Values from experiment

By experiment, one obtains for (YS)1.23NbS2 (NbS2 (H) subcell of misfit layer compound) a unit cell of a = 3.322 Å, b = 5.662 Å, c = 11.13 Å.
Measurements on BP (F-43m, zincblende, 77 K) yield a unit cell of a = 4.537 Å.
By experiment, one obtains for Ca(Sr0.5W0.5)O3 (Fm-3m, (NH4)3FeF6 type) a unit cell of a = 8.1 Å.
By experiment, one obtains for Nb2O5 (orthorhombic) a unit cell of a = 14.7 Å, b = 9.376 Å, c = 31.36 Å.
Measurements on ZnI2 (tetragonal, third form) yield a unit cell of c = 11.8 Å.
Measurements on TaB2 (P6/mmm, AlB2 type) yield a unit cell of a = 3.088 Å.
By experiment, one obtains for Ca (Im-3m, β, bcc, phase stable above 443 C) a unit cell of a = 4.48 Å.
By experiment, one obtains for K2Ca(SO4)2(H2O) (syngenite) a unit cell of a = 6.225 Å, b = 7.127 Å, c = 9.727 Å.
Measurements on TiS3 (ZrSe3 type) yield a unit cell of a = 4.958 Å, b = 3.401 Å, c = 8.778 Å.
By experiment, one obtains for BaLa2O4 (CaFe2O4 type) a unit cell of a = 10.675 Å, b = 12.645 Å, c = 3.702 Å.
Measurements on Cl (orthorhombic) yield a unit cell of a = 6.24 Å, b = 8.26 Å, c = 4.48 Å.
Measurements on Li0.5Cr0.5Fe2O4 (ceramic, spinel, after 50 MeV Li ion irradiation, 5E13 ions/cm2) yield a unit cell of a = 8.255 Å.